Reported measurements

When C is measured, the band gap is 5.2 eV.
Researchers measured KTaO3 (n-type) and found that its band gap is 3.6 eV.
When ZnSe (cubic, approximate value) is measured, the band gap is 2.7 eV.
When AlSb is measured, the band gap is 1.68 eV.